When W is measured, the bulk modulus is 311.5 GPa. When NdGaO3 (Pnma, GdFeO3-type perovskite, isothermal, from high-pressure compression) is measured, the bulk modulus is 177 GPa. Researchers measured NaBr (Fm-3m, rock salt, isothermal, from single-crystal elastic constants, 298 K) and found that its bulk modulus is 18.91 GPa. Researchers measured MgO (adiabatic, from single-crystal elastic constants, 293 K) and found that its bulk modulus is 162.3 GPa. Researchers measured RuO2 (P42/mnm, rutile, isothermal, K' fixed at 4, 298 K) and found that its bulk modulus is 270 GPa. When Al (approximate value) is measured, the bulk modulus is 72 GPa. Researchers measured SrTiO3 and found that its bulk modulus is 172 GPa. Researchers measured ZnTe and found that its bulk modulus is 50 GPa. Researchers measured Nb (bcc) and found that its bulk modulus is 169 GPa. Researchers measured Hg (solid, measurement temperature between 1 and 300 K) and found that its bulk modulus is 38.2 GPa. When KF is measured, the bulk modulus is 30.2 GPa. When Re (isothermal, 298 K) is measured, the bulk modulus is 372 GPa. When Cd is measured, the bulk modulus is 50.3 GPa. Researchers measured NaCl (Fm-3m, rock salt, adiabatic, 300 K) and found that its bulk modulus is 25.21 GPa. When Cu (polycrystal, 293 K) is measured, the bulk modulus is 137.9 GPa. Researchers measured FeTiO3 (ilmenite, 298 K) and found that its bulk modulus is 170 GPa.